formula, source, activation energy of ionic conduction [eV]
"NaNO2 (ferroelectric, Y-cut, approximate value, along Y)", lab-measured, 1
"YBa2Cu3O7 (ceramic, orthorhombic, oxygen-deficient (O7-x), bulk, from log σT, for O)", lab-measured, 1.5
"Ag1.25Al11O17.125 (P63/mmc, β-alumina, for Ag, in the basal plane)", lab-measured, 0.17
"CsBr (polycrystal, from fit of sigma, 613 to 893 K)", lab-measured, 1.1